Values from experiment

Q: What unit cell has been measured for Sm4Bi3?
A: a = 9.815 Å.

Task: give the experimental result for N (Pa-3, α, below -237.54 C).
Answer: unit cell a = 5.661 Å

Task: give the experimental result for Cu2ZnSiSe4 (orthorhombic).
Answer: unit cell c = 6.445 Å

Q: What unit cell has been measured for Ni44.7Mn31.7Ga18.7Co4.9 (orthorhombic martensite)?
A: a = 6.62 Å, c = 5.48 Å.